compound, source, static permittivity
"SiO2 (film, at 1 kHz, 293 K)", experimental, 3.9
"Li2SO4(H2O) (eps22, constant stress, along b)", experimental, 10
"Pb(Zr0.53Ti0.47)O3 (film, clamped, eps33, polycrystalline film on Si)", experimental, 200
"La5Mg3Ta3O18 (ceramic, microwave frequency)", experimental, 22
"PbCO3 (cerussite, at about 100 MHz, along b)", experimental, 23
"RbI (Fm-3m, NaCl type)", experimental, 5
"TiTe3O8 (ceramic, microwave, about 4 GHz, 12% porosity)", experimental, 36
"La5CrTi3O15 (ceramic, at microwave frequencies)", experimental, 35
"Eu2BaCu0.25Zn0.75O5 (ceramic, microwave frequency (GHz))", experimental, 17
"Ba3MgTa2O9 (ceramic, complex perovskite, microwave frequency, commercial ceramic)", experimental, 24
LiTaO3 (298 K), experimental, 46
"K0.5Bi0.5TiO3 (ceramic, tetragonal perovskite, at 1 kHz, unpoled, undoped, 94.3% dense, 298 K)", experimental, 632